According to lab measurements, NiO (ceramic, 11.5% porosity, 800 K) has a thermal conductivity of 6.2 W/(m K). In the laboratory, ThO2 (density 9110 kg/m3, 1500 K) shows a thermal conductivity of 2.73 W/(m K).